## Tb (P63/mmc, α, close-packed hexagonal, 298 K)
Lab-measured results
standard entropy: 73.3 J/(mol K)

## HgS (black, 298 K)
Lab-measured results
standard entropy: 88.28 J/(mol K)

## Ca3SiO5 (298 K)
Lab-measured results
standard entropy: 168.7 J/(mol K)

## Mg2SiO4 (Fd-3m, ringwoodite, 298 K)
Lab-measured results
standard entropy: 82.7 J/(mol K)

## RbN3 (tetragonal, 298 K)
Lab-measured results
standard entropy: 120 J/(mol K)

## CaTiO3 (perovskite, 298 K)
Lab-measured results
standard entropy: 93.3 J/(mol K)

## Al2Si2O5(OH)4 (dickite, 298.15 K)
Lab-measured results
standard entropy: 197.07 J/(mol K)

## UO2 (298 K)
Lab-measured results
standard entropy: 77.8 J/(mol K)